Laboratory data

- Ni3Sn (P63/mmc, D0_19, phase stable below 900 C): unit cell (experimental) a = 5.305 Å, c = 4.254 Å
- CdI2 (P63mc): unit cell (experimental) a = 4.248 Å, c = 13.72 Å
- Cs4Ge4S10(H2O)4 (monoclinic): unit cell (experimental) a = 12.549 Å, b = 12.305 Å, c = 16.721 Å
- Mn4Zn3(CO3)2(OH)10 (loseyite, natural mineral, minor Mg substitution): unit cell (experimental) b = 5.51 Å
- SnSO4 (orthorhombic, setting with b and c interchanged): unit cell (experimental) a = 8.81 Å, b = 7.17 Å, c = 5.35 Å
- K2Mo6S6 (P63/m, powder, Tl2Mo6Se6 type): unit cell (experimental) a = 8.72 Å, c = 4.408 Å
- B6H10 (orthorhombic): unit cell (experimental) a = 8.5 Å, b = 9.23 Å, c = 7.5 Å
- In2NiMnO6 (double perovskite): unit cell (experimental) a = 5.135 Å, b = 5.337 Å, c = 7.546 Å
- BaCo0.3Fe11.7O18.7F0.3 (P63/mmc, magnetoplumbite, along c, 298 K): unit cell (experimental) c = 23.13 Å
- C (3R graphite): unit cell (experimental) a = 2.46 Å
- O2 (γ (cubic), 50 K): unit cell (experimental) a = 6.84 Å
- KSr4B3O9 (powder, orthorhombic Ama2, doped with 1.25% Eu2+): unit cell (experimental) a = 11.057 Å, b = 12.012 Å, c = 6.9 Å
- LaSr4(PO4)3O (P63, powder, apatite type): unit cell (experimental) a = 9.71 Å, c = 7.3 Å
- MgSc2Se4 (Fd-3m, spinel): unit cell (experimental) a = 11.118 Å
- Sr3ZnNb2O9 (hexagonal 1:2 ordered perovskite): unit cell (experimental) a = 5.66 Å, c = 6.95 Å
- NH4H2PO4 (I-42d, tetragonal, KH2PO4 type, 298 K): unit cell (experimental) a = 7.499 Å, c = 7.548 Å
- LiFePO4 (olivine): unit cell (experimental) a = 6.008 Å, b = 10.334 Å, c = 4.693 Å
- TlNiF3 (cubic perovskite, after heat treatment under high pressure): unit cell (experimental) a = 4.1 Å
- Rb: unit cell (experimental) a = 5.71 Å
- B48P (rhombohedral): unit cell (experimental) a = 5.83 Å, c = 11.71 Å
- MnBr2(H2O)4 (cis, monoclinic): unit cell (experimental) a = 11.668 Å, b = 9.824 Å, c = 6.316 Å
- Be(BH4)2 (tetragonal, helical polymer structure): unit cell (experimental) a = 13.62 Å
- Co1.23Fe1.77O4 (Fd-3m, spinel, Fe-rich phase in partly spinodally decomposed sample, 298 K): unit cell (experimental) a = 8.355 Å
- Yb (P63/mmc, hcp, 296 K): unit cell (experimental) a = 3.88 Å, c = 6.39 Å
- HfO2 (Fm-3m, fluorite): unit cell (experimental) a = 5.12 Å
- CuBiS2 (emplectite): unit cell (experimental) a = 6.137 Å
- NH4HgCl2(SCN): unit cell (experimental) a = 9.294 Å
- Pb16Sb18S43 (playfairite): unit cell (experimental) a = 45.12 Å, b = 4.139 Å, c = 21.45 Å
- SnO2 (P42/mnm, cassiterite): unit cell (experimental) a = 4.73 Å, c = 3.18 Å
- Bi2GeO5: unit cell (experimental) a = 15.686 Å, b = 5.493 Å, c = 5.376 Å
- Ge (99.999% purity): unit cell (experimental) a = 5.658 Å
- AgPt3 (Pm-3m, γ, L1_2 (AuCu3 type), composition approximate): unit cell (experimental) a = 3.88 Å